Reported measurements

## MgCa(CO3)2 (at 589 nm, along c)
Lab-measured results
refractive index: 1.502

## BaSO4 (Pnma, at 397 nm, baryte, least principal value)
Lab-measured results
refractive index: 1.653

## SiO2 (at 670.8 nm, quartz, along c)
Lab-measured results
refractive index: 1.5505

## KB5O8(H2O)4 (at 600 nm, along a, 298 K)
Lab-measured results
refractive index: 1.4859

## HgS (at 633 nm, in the basal plane)
Lab-measured results
refractive index: 2.885

## Ca3V10O28(H2O)17 (at 589 nm, pascoite, least principal value)
Lab-measured results
refractive index: 1.775

## Ni (at 580 nm, bulk sample)
Lab-measured results
refractive index: 1.983

## Al2O3 (R-3c, at 589 nm, corundum, least principal value, 293 K)
Lab-measured results
refractive index: 1.761